CaV2O4 | measured | magnetic order antiferromagnetic
CrVO4 (CrVO4 type) | measured | magnetic order antiferromagnetic
EuFe2As2 (Eu sublattice; Fe spin density wave) | measured | magnetic order antiferromagnetic
Ni3Mn (long-range ordered, long-range ordered state) | measured | magnetic order ferromagnetic